Reported measurements

- Sr (cubic): unit cell (measured) a = 6.087 Å
- Ta2Be (I4/mcm, CuAl2 type): unit cell (measured) a = 5.997 Å, c = 4.892 Å